Reported measurements

[lab-measured] TiS (hP4, for Ti-S): bond length = 2.48 Å
[lab-measured] (ClS)2N(MoCl5(NSCl)) (P21/c, in anion, for N-S): bond length = 1.59 Å
[lab-measured] Li3Zn2SbO6 (C2/m, powder, for Sb-O): bond length = 2 Å
[lab-measured] Br (Cmce, A11, for Br-Br, 123 K): bond length = 2.27 Å
[lab-measured] YAlO3 (Pnma, mean over 6 neighbours, for Al-O): bond length = 1.911 Å
[lab-measured] Ca10(PO4)6(OH)2 (mean P-O length in phosphate ion, for P-O): bond length = 1.54 Å
[lab-measured] NH4I3 (shorter bond of asymmetric triiodide, for I-I, 293 K): bond length = 2.797 Å
[lab-measured] ZnF2(Pb5(CrO4)3SiO4)2 (P-1, hemihedrite, shortest at Pb(5), to O(16), for Pb-O): bond length = 2.28 Å
[lab-measured] Zn (hcp, neighbours within basal plane, for Zn-Zn, in the basal plane): bond length = 2.66 Å
[lab-measured] N2H5BF4 (C2/c, to F(3) site, for B-F): bond length = 1.36 Å
[lab-measured] Na2Ru(NO2)4(NO)(OH)(H2O)2 (nitro ligand, shorter of two, for N-O): bond length = 1.212 Å
[lab-measured] ThAl3 (P63/mmc, powder, Ni3Sn type, for Al-Al): bond length = 2.64 Å
[lab-measured] TiP (TiP type, for Ti-P): bond length = 2.48 Å
[lab-measured] ZrSe3 (P21/m, ZrSe3 type, monoclinic, shortest anion-anion pair, for Se-Se): bond length = 2.351 Å
[lab-measured] ErFeO3 (Pnma, powder, orthorhombic perovskite, Pbnm setting, shortest Fe-O, to O(2), for Fe-O): bond length = 2.004 Å
[lab-measured] RuO2 (P42/mnm, rutile, for Ru-O): bond length = 2 Å
[lab-measured] Cs2TcOCl5 (axial Cl, trans to oxide, for Tc-Cl): bond length = 2.5 Å
[lab-measured] K5Te3 (I4/m, for Te-Te): bond length = 2.84 Å
[lab-measured] La (Fm-3m, β, fcc, for La-La, 298 K): bond length = 3.753 Å
[lab-measured] Bi2Te3 (three short bonds, for Bi-Te): bond length = 3.066 Å
[lab-measured] GdAs (Fm-3m, NaCl type (B1), for Gd-As): bond length = 2.932 Å
[lab-measured] VOPO4 (α, one short bond of distorted octahedron, for V-O): bond length = 1.58 Å
[lab-measured] Na8Al6Si6O24Br2 (sodalite, for Na-Br): bond length = 2.888 Å
[lab-measured] CoSn (P6/mmm, CoSn type (hP6), for Co-Sn): bond length = 2.62 Å